formula & method & unit cell \\
\hline
Hf5Si4 (P41212, Zr5Si4 type) & experiment & a = 7.039 Å, c = 12.83 Å \\
Mg2(OH)3Br(H2O)4 (triclinic cell) & experiment & a = 8.99 Å, b = 6.32 Å, c = 7.47 Å \\
PaSb2 (P4/nmm, ZrSiS type) & experiment & a = 4.277 Å, c = 8.786 Å \\
MgBr2 (P-3m1, CdI2 type) & experiment & a = 3.82 Å \\
Mn0.7Cr0.3S (Fm-3m, rock-salt) & experiment & a = 5.185 Å \\
LaMnO3.1 (orthorhombic, GdFeO3 type, Pnma setting, 20.0% Mn4+) & experiment & a = 5.53 Å, b = 7.782 Å \\
Ba0.65Ga10.80O16.84 (P63/mmc, β-alumina type) & experiment & a = 5.859 Å, c = 23.192 Å \\
LiIO3 (P63, α) & experiment & a = 5.481 Å, c = 5.171 Å \\
LaSrCoO4 (I4/mmm, Ruddlesden-Popper type) & experiment & a = 3.824 Å, c = 12.659 Å \\
AgI (Im-3m, α (bcc), high-temperature phase, above 147 C) & experiment & a = 5 Å \\
BaAl12O19 (P63/mmc, hexagonal) & experiment & a = 5.58 Å, c = 22.67 Å \\
CoS2 (Pa-3, pyrite) & experiment & a = 5.534 Å \\
SmFeO3 (orthorhombic) & experiment & a = 5.4 Å, b = 5.597 Å, c = 7.711 Å \\
GdSI (P-6) & experiment & a = 10.737 Å, c = 4.179 Å \\
UAs (Fm-3m, NaCl type) & experiment & a = 5.767 Å \\
Ca0.15Zr0.85O1.85 (Fm-3m, fluorite) & experiment & a = 5.131 Å \\
Ni3Ga2 (ε, hexagonal) & experiment & a = 3.995 Å, c = 4.98 Å \\
Pm (hcp) & experiment & a = 3.65 Å, c = 11.65 Å \\
ErNi4B (P6/mmm, 298 K) & experiment & a = 4.961 Å \\
Y (P63/mmc, hcp) & experiment & a = 3.636 Å, c = 5.761 Å \\
Y57O46F79 (fluorite-derived ordered superstructure, long-period superstructure repeat, ideal composition of assigned stacking) & experiment & c = 315.4 Å \\
Co9S8 (pentlandite type, cubic) & experiment & a = 9.932 Å \\
Li5SiN3 (Ia-3, fluorite-derived) & experiment & a = 9.44 Å \\
Na5Fe3F14 (tetragonal high-temperature form) & experiment & c = 10.38 Å \\
Cu5Te3 (P6/mmm, weissite) & experiment & a = 12.54 Å, c = 21.71 Å \\
AgBiS2 (Fm-3m, NaCl type, cubic, disordered cations, high-temperature phase, 516 K) & experiment & a = 5.693 Å \\
Mg3Tb (Fm-3m, BiF3 type, Mg-rich composition, about 22 at.% Tb) & experiment & a = 7.3 Å \\
K2CdSnS4 (monoclinic) & experiment & a = 11.021 Å, b = 11.03 Å, c = 15.151 Å \\
FeS2 (cubic) & experiment & a = 5.405 Å \\
ScB12 (I4/mmm, tetragonal) & experiment & a = 5.22 Å, c = 7.35 Å \\
TaN0.50 (hexagonal close-packed Ta2N) & experiment & a = 3.042 Å, c = 4.923 Å \\
CdGa2Te4 (I-4, thiogallate type) & experiment & a = 6.081 Å \\